Reported measurements

When Be3Al2(SiO3)6 (at 589.3 nm, beryl, synthetic, in the basal plane) is measured, the refractive index is 1.563.